Q: What thermal conductivity has been measured for Al2O3 (ceramic, commercial sintered alumina, 99.7 wt% Al2O3, density 3.88, 673 K)?
A: 15 W/(m K).

Task: give the experimental result for La2Zr2O7 (Fd-3m, ceramic, pyrochlore, 1273 K).
Answer: thermal conductivity 1.6 W/(m K)

Task: give the experimental result for BeO (ceramic, 99.5% BeO, 2.85 g/cm3, 298 K).
Answer: thermal conductivity 251 W/(m K)

Task: give the experimental result for Ni (Fm-3m, fcc, 99.94% purity, 373 K).
Answer: thermal conductivity 83 W/(m K)

Q: What thermal conductivity has been measured for Ag?
A: 411 W/(m K).

Q: What thermal conductivity has been measured for Pt0.779Rh0.221?
A: 37 W/(m K).

Task: give the experimental result for Cu (500 K).
Answer: thermal conductivity 388 W/(m K)

Task: give the experimental result for TiC (ceramic, cubic, 400 K).
Answer: thermal conductivity 33 W/(m K)

Task: give the experimental result for SiC (F-43m, polycrystal, 3C, CVD, 298 K).
Answer: thermal conductivity 250 W/(m K)

Task: give the experimental result for MgO (cubic, 2073 K).
Answer: thermal conductivity 8.4 W/(m K)

Task: give the experimental result for ZrO2 (373 K).
Answer: thermal conductivity 2.1 W/(m K)

Q: What thermal conductivity has been measured for Ti (293 K)?
A: 19 W/(m K).